Laboratory data

## Ti (for CO)
Lab-measured results
heat of adsorption: 153 kcal/mol